composition, source, resistivity [μΩ cm]
"Cd0.978Li0.022 (printed value is electrical conductivity, 573 K)", experimental, 17
"Cu0.756Au0.244 (50 wt% Cu, 350 K)", experimental, 12
"Pu (monoclinic, 298 K)", experimental, 145
Pb (293 K), experimental, 21
Pb (573 K), experimental, 47
CePdAl (298 K), experimental, 126
Ag0.9494Pd0.0506 (400 K), experimental, 4.3
MoSi2 (293 K), experimental, 21
"Au4Al (P4132, cubic)", experimental, 38
"Pr (ideal, residual resistivity subtracted, 80 K)", experimental, 23
"La1.85Sr0.15CuO4 (along c, 40 K)", experimental, 19000
"Al (conductivity, commercial 99.5% Al conductor grade)", experimental, 2.9